Reported measurements

Measurements on NiTe2 (P-3m1, hexagonal) yield a unit cell of a = 3.869 Å, c = 5.308 Å. By experiment, one obtains for ThB4 (tetragonal) a unit cell of a = 7.261 Å, c = 4.114 Å. Measurements on PbSnS2 (teallite, synthetic) yield a unit cell of a = 4.266 Å, b = 11.419 Å, c = 4.09 Å. By experiment, one obtains for Li5GeAs3 (cubic) a unit cell of a = 6.09 Å. Measurements on Ba7.93Ga15.92Sn30.08 (I-43m, type-VIII clathrate, p-type, Ga flux, 300 K) yield a unit cell of a = 11.587 Å. Measurements on Ho(OH)2Cl (1s monoclinic) yield a unit cell of b = 3.62 Å. Measurements on FeRh (Pm-3m, CsCl, ferromagnetic phase, above about 350 K) yield a unit cell of a = 2.997 Å. Measurements on AlCe (AlCe type) yield a unit cell of a = 9.267 Å, b = 7.68 Å, c = 5.746 Å. By experiment, one obtains for Sm2SnS5 (orthorhombic, Sm2SnS5 type) a unit cell of a = 11.18 Å, b = 7.76 Å, c = 3.9 Å. Measurements on Gd2Co17 (R-3m, Th2Zn17 type) yield a unit cell of a = 8.367 Å, c = 12.186 Å. Measurements on Ti5Si3 (hexagonal) yield a unit cell of a = 7.444 Å. Measurements on CuPtBiS3 (lisiguangite, orthorhombic) yield a unit cell of a = 7.715 Å, b = 12.838 Å, c = 4.925 Å. By experiment, one obtains for NdK(PO3)4 a unit cell of a = 7.28 Å, b = 8.438 Å, c = 8.008 Å. By experiment, one obtains for La2Fe6Al11 (R-3m, Th2Zn17 type) a unit cell of a = 9.05 Å, c = 13.13 Å. Measurements on TaC (powder, cubic) yield a unit cell of a = 4.456 Å. Measurements on Co64V15Al21 (Fm-3m, powder, L2_1, 298 K) yield a unit cell of a = 5.733 Å. Measurements on GeS2 (II) yield a unit cell of a = 5.48 Å, c = 9.14 Å. By experiment, one obtains for K2NbF7 (orthorhombic cell) a unit cell of a = 5.85 Å, b = 12.67 Å. By experiment, one obtains for As4S3 (dimorphite II (beta)) a unit cell of a = 11.21 Å, b = 9.9 Å, c = 6.58 Å. By experiment, one obtains for Zr5Si3 (hexagonal) a unit cell of c = 5.558 Å. Measurements on Mn45Co40Si15 (X) yield a unit cell of a = 12.47 Å, b = 15.5 Å, c = 4.76 Å. By experiment, one obtains for MnTi1.5O4 (Fd-3m, spinel) a unit cell of a = 8.48 Å. Measurements on Sn yield a unit cell of a = 5.817 Å, c = 3.173 Å. By experiment, one obtains for Ca3Si3.5Be2.5O11(OH)3 (P-421m, hydroxylgugiaite) a unit cell of a = 7.415 Å, c = 4.965 Å. Measurements on Zn4(PO4)2(OH)2(H2O)3 (spencerite) yield a unit cell of a = 10.448 Å, b = 5.282 Å, c = 11.208 Å. Measurements on Bi2Sr2CuO6 (orthorhombic subcell, Amaa setting) yield a unit cell of a = 5.362 Å, b = 5.374 Å, c = 24.622 Å. Measurements on Ba0.85Sr0.15Ti0.85Zr0.15O3 (ceramic, tetragonal perovskite, coexisting with cubic phase, 298 K) yield a unit cell of a = 4.017 Å, c = 4.026 Å. By experiment, one obtains for Si a unit cell of a = 5.435 Å. Measurements on NaAlSi0.554Ge0.446 (P4/nmm, anti-PbFCl type) yield a unit cell of a = 4.14 Å, c = 7.387 Å. Measurements on MoC (γ′, hexagonal) yield a unit cell of a = 2.932 Å, c = 10.97 Å. By experiment, one obtains for B (alpha-rhombohedral) a unit cell of a = 4.907 Å, c = 12.559 Å. By experiment, one obtains for TiB (B27 (FeB type)) a unit cell of a = 6.105 Å, b = 3.048 Å, c = 4.551 Å.